Values from experiment

| compound | cohesive energy [kJ/mol], measured |
|---|---|
| Mo (enthalpy of atomization at 298 K, from standard state, 298 K) | 658 |